According to lab measurements, Ta (moderate-temperature value) has a Debye temperature of 225 K.
In the laboratory, C (graphite, near 0 K, from T^3 law, calorimetric) shows a Debye temperature of 420 K.
In the laboratory, CuInTe2 shows a Debye temperature of 195 K.
According to lab measurements, Au (fcc, at T near the Debye temperature, diffraction) has a Debye temperature of 155 K.